Values from experiment

By experiment, one obtains for K2SO4 (literature value) a Vickers hardness of 130 kgf/mm².

By experiment, one obtains for C (Fd-3m, diamond, natural diamond) a Vickers hardness of 10000 kgf/mm².

Measurements on Fe71.7Al28.3 yield a Vickers hardness of 350 kgf/mm².

Measurements on Ti0.6Nb0.4 (annealed and quenched, read from smoothed curve through data) yield a Vickers hardness of 160 kgf/mm².

Measurements on Mo0.8424Os0.1576 (300 K) yield a Vickers hardness of 555 kgf/mm².

By experiment, one obtains for BeAlSiO4(OH) (P21/c, euclase, 100 g load) a Vickers hardness of 1310 kgf/mm².

Measurements on Bi4(GeO4)3 ((100) face) yield a Vickers hardness of 561 kgf/mm².

Measurements on Mo2C (50 kgf load) yield a Vickers hardness of 1500 kgf/mm².

By experiment, one obtains for Fe39Ni39Mo2Si12B8 (amorphous, approximate value, HV 10) a Vickers hardness of 1000 kgf/mm².

Measurements on Mg17Al12 (423 K) yield a Vickers hardness of 149 kgf/mm².

By experiment, one obtains for CaF2 (fluorite, approximate, rounded value) a Vickers hardness of 200 kgf/mm².

By experiment, one obtains for H2O (polycrystal, ice, glacier ice core, 504 m depth, horizontal section, within grains, 262 K) a Vickers hardness of 5.1 kgf/mm².

Measurements on Ag3Sb (dyscrasite) yield a Vickers hardness of 167 kgf/mm².

Measurements on Cr7C3 (approximate, carbide in tool steel) yield a Vickers hardness of 1700 kgf/mm².

By experiment, one obtains for Mo0.9929Pt0.0071 (300 K) a Vickers hardness of 254 kgf/mm².

Measurements on Cu (polycrystal, annealed, typical value) yield a Vickers hardness of 45 kgf/mm².